Values from experiment

According to lab measurements, CuTeBr (tetragonal) has a unit cell of a = 16.417 Å, c = 4.711 Å.

According to lab measurements, Np (β (tetragonal), high-temperature phase, stable above 313 C) has a unit cell of a = 4.897 Å, c = 3.388 Å.

In the laboratory, U(MoO4)2 (sedovite, orthorhombic) shows a unit cell of a = 3.36 Å, b = 11.08 Å, c = 6.42 Å.

In the laboratory, K2Cd2(SO4)3 (langbeinite type, average unit cell parameter, high-temperature phase, 443.5 K) shows a unit cell of a = 10.27 Å.

In the laboratory, U3Ni3Sb4 (I-43d, polycrystal, Y3Au3Sb4 type) shows a unit cell of a = 9.393 Å.

In the laboratory, (NH4)2CrO4 shows a unit cell of a = 12.21 Å.

According to lab measurements, PtSe2 (P-3m1, CdI2 type (C6)) has a unit cell of a = 3.72 Å, c = 5.06 Å.

In the laboratory, NiSn (P63/mmc, NiAs type) shows a unit cell of a = 4.08 Å, c = 5.17 Å.